Experimental results

## Ba0.917Ca0.083TiO3 (ceramic, tetragonal perovskite, poled)
Measured results
piezoelectric coefficient d33: 149 pC/N

## Na0.5K0.5NbO3 (ceramic, hot-pressed, poled)
Measured results
piezoelectric coefficient d33: 127 pC/N

## K0.44Na0.52Li0.04Nb0.84Ta0.10Sb0.06O3 (ceramic)
Measured results
piezoelectric coefficient d33: 299 pC/N

## PbSn0.58Ti0.42O3 (ceramic)
Measured results
piezoelectric coefficient d33: 140 pC/N

## Ba0.9Ca0.1Ti0.98Zr0.02O3 (ceramic, O-T phase boundary)
Measured results
piezoelectric coefficient d33: 375 pC/N

## PbZn0.3067Nb0.6133Ti0.08O3 ([001] oriented, along [001])
Measured results
piezoelectric coefficient d33: 2500 pC/N

## Pb0.96Sr0.04(Zr0.53Ti0.47)0.9Mn0.1O3 (ceramic)
Measured results
piezoelectric coefficient d33: 257 pC/N

## (BiFeO3)0.66(BaTiO3)0.3(BiMg0.5Ti0.5O3)0.04
Measured results
piezoelectric coefficient d33: 184 pC/N

## Bi0.71Ba0.29Fe0.71Ti0.29O3 (ceramic, excess Bi added)
Measured results
piezoelectric coefficient d33: 120 pC/N

## (Ba0.85Ca0.15)(Ti0.9Zr0.1)O3 (ceramic, lithium oxide sintering aid, sintered at 1260 C)
Measured results
piezoelectric coefficient d33: 436 pC/N

## K0.47Na0.53NbO3 ([001]C-poled)
Measured results
piezoelectric coefficient d33: 220 pC/N

## Ba0.85Ca0.15Ti0.9Zr0.1O3 (ceramic, textured ceramic, 82% texture, along [001])
Measured results
piezoelectric coefficient d33: 460 pC/N

## NaNO2 (orthorhombic)
Measured results
piezoelectric coefficient d33: 1.6 pC/N

## Bi2ZnB2O7 (orthorhombic, 298 K)
Measured results
piezoelectric coefficient d33: 1.1 pC/N

## Bi0.5Na0.5TiO3 (rhombohedral perovskite)
Measured results
piezoelectric coefficient d33: 75 pC/N

## KNbO3 (ceramic, conventionally sintered)
Measured results
piezoelectric coefficient d33: 66.4 pC/N

## Pb((Zn0.3333Nb0.6667)0.3Ti0.35Zr0.35)O3 (ceramic, perovskite)
Measured results
piezoelectric coefficient d33: 700 pC/N

## Ba0.85Ca0.15Ti0.9Zr0.1O3 (ceramic, R-T phase boundary)
Measured results
piezoelectric coefficient d33: 650 pC/N

## K0.495Na0.48Ca0.01Bi0.015Nb0.9264Sb0.0336Zr0.01Hf0.03O3 (ceramic, <001> textured, 98% orientation degree, along [001])
Measured results
piezoelectric coefficient d33: 700 pC/N

## PbNb2O6 (at ultrasonic frequency, 298 K)
Measured results
piezoelectric coefficient d33: 85 pC/N

## K0.4753Na0.4903Ag0.0194Bi0.015Nb0.9312Sb0.0388Zr0.03O3 (ceramic, <001> textured, 97.6% orientation degree, along [001])
Measured results
piezoelectric coefficient d33: 550 pC/N

## Bi0.485Na0.425K0.06Ba0.03TiO3 (ceramic)
Measured results
piezoelectric coefficient d33: 158 pC/N

## LiH3(SeO3)2 (298 K)
Measured results
piezoelectric coefficient d33: 19.9 pC/N

## AlN (film)
Measured results
piezoelectric coefficient d33: 4 pC/N